{"formula": "As (trigonal)", "source": "measured", "unit cell": "a = 3.76 Å, c = 10.548 Å"}
{"formula": "K0.5CrSe2 (F5_1)", "source": "measured", "unit cell": "a = 3.44 Å, c = 24.2 Å"}
{"formula": "Fe1.78Al0.22O3 (powder, maghemite (γ), 11 mole % Al, prepared by oxidation of magnetite)", "source": "measured", "unit cell": "a = 8.292 Å"}
{"formula": "KAlSiO4 (kalsilite)", "source": "measured", "unit cell": "a = 5.2 Å, c = 8.7 Å"}
{"formula": "HfS2 (P-3m1, CdI2 type)", "source": "measured", "unit cell": "c = 5.837 Å"}
{"formula": "AlO(OH) (boehmite)", "source": "measured", "unit cell": "a = 2.86 Å"}
{"formula": "NaMgH3", "source": "measured", "unit cell": "a = 5.463 Å, b = 7.703 Å, c = 5.411 Å"}
{"formula": "Na2Ga2SnS6 (α, orthorhombic)", "source": "measured", "unit cell": "b = 23.181 Å"}
{"formula": "Al13Co4 (monoclinic tau^4-Al13Co4)", "source": "measured", "unit cell": "a = 104 Å, b = 8.1 Å, c = 84 Å"}
{"formula": "Ti (α)", "source": "measured", "unit cell": "a = 2.951 Å, c = 4.684 Å"}
{"formula": "Tl3FeCl5 (I4/mcm, powder, Cs3CoCl5 type)", "source": "measured", "unit cell": "a = 8.4 Å, c = 14.74 Å"}
{"formula": "ThSn3 (Pm-3m, powder, L12, 298 K)", "source": "measured", "unit cell": "a = 4.718 Å"}